Reported measurements

Experiment gives Pb0.8Sn0.2Te (below the absorption edge) a refractive index of 6.75.